Reported measurements

Researchers measured BaFe11.2Ni0.4Zr0.4O19 (powder, M-type hexaferrite, treated at 1070 C) and found that its Curie temperature is 388 °C.
Researchers measured BaNi0.5Zn0.5Fe17O27 and found that its Curie temperature is 450 °C.
When Fe3.8Co64.2V2B22Si8 (amorphous) is measured, the Curie temperature is 315 °C.
Researchers measured Li0.4Fe2.4Zn0.2O4 (powder, heating at 50 C/min in about 5 Oe) and found that its Curie temperature is 476.2 °C.
Researchers measured BaNiFe17O27 (W-type hexaferrite) and found that its Curie temperature is 520 °C.
Researchers measured Co and found that its Curie temperature is 1117 °C.
Researchers measured Ni0.909Pt0.091 and found that its Curie temperature is 245 °C.
Researchers measured MgGa0.2Fe1.8O4 (Fd-3m, polycrystal, spinel, quenched) and found that its Curie temperature is 310 °C.
Researchers measured Cu2MnAl (Heusler, approximate composition 61% Cu, 26% Mn, 13% Al) and found that its Curie temperature is 330 °C.
Researchers measured Fe55Co19Ga26 (Pm-3m, polycrystal, B2, slowly cooled alloy, B2 phase present on heating) and found that its Curie temperature is 576 °C.
When Mg0.6Fe2.4O4 (Fd-3m, spinel) is measured, the Curie temperature is 530 °C.
When Ni (99.9% Ni) is measured, the Curie temperature is 358 °C.
When Fe2B (approximate; phase tentatively identified in crystallized PrFe9.8B3.2 ribbon) is measured, the Curie temperature is 740 °C.
When Fe0.88Ge0.12 (α solid solution, heat treated at 1000 C) is measured, the Curie temperature is 712 °C.
When Mg0.95Mn0.19Ni0.2Ti0.2Fe1.46O4 (ceramic) is measured, the Curie temperature is 266 °C.
When Eu0.6Y2.4Fe3.8Ga1.2O12 (Ia-3d, garnet, approximate) is measured, the Curie temperature is 130 °C.
Researchers measured Fe0.522Ni0.478 and found that its Curie temperature is 480 °C.
When Ni0.438Fe0.562 (polycrystal, solid solution, composition converted from nominal wt%, annealed in H2 at 1140 C) is measured, the Curie temperature is 460 °C.